Measured properties

| formula | density [g/cm³], lab-measured |
|---|---|
| Eu2O2S | 7.04 |
| Pb (commercial chemical lead, 298 K) | 11.34 |
| Sn2.5Pb0.5Bi2Se6 (orthorhombic, calculated from X-ray cell) | 6.923 |
| Te2I (Pnma, observed density) | 5.86 |
| CF | 2.7 |
| BN (P63mc, wurtzite) | 3.487 |
| Mn (one of several solid forms) | 7.3 |
| BeF2 (tetragonal crystal or glass) | 2.1 |
| KIO3 (monoclinic, 298 K) | 3.89 |
| CeN | 7.89 |
| ZnWO4 (sanmartinite) | 7.872 |
| Gd (α, hcp, 293 K) | 7.89 |
| CaMgSiO4 (monticellite, printed as specific gravity) | 3.15 |
| Zn (hcp, given as relative density) | 7.1 |
| WO2I2 | 6.39 |
| Al (Fm-3m, fcc, 99.5% purity, 293 K) | 2.71 |
| Ce2SiO4Se (orthorhombic, calculated from X-ray cell, 153 K) | 6.01 |
| LiAlSi2O6 (α-spodumene) | 3.2 |
| Ca3Al2O6 (cubic) | 3.06 |
| SrAl2Si2O8 (C2/c, monocelsian) | 3.08 |
| SnBr2 | 4.923 |
| PrGaO3 (perovskite, from unit-cell volume) | 7.399 |
| Zn3V2TeO10 (calculated from X-ray cell) | 4.447 |
| Cu2HgSnS4 (tetragonal, experimental density) | 5.56 |
| Si (technically pure, 298 K) | 2.344 |
| Nb2C | 7.7 |
| CaWO4 (phosphor) | 6.06 |
| CdDy2S4 (Fd-3m, spinel, calculated from lattice parameter) | 5.28 |
| Mo (Im-3m, bcc, experimental, 293 K) | 10.2 |
| NiO (Fm-3m, halite structure, calculated from X-ray cell) | 6.806 |
| Cr3B2 | 6.1 |
| Mg0.85Fe0.15SiO3 (pyroxene) | 3.34 |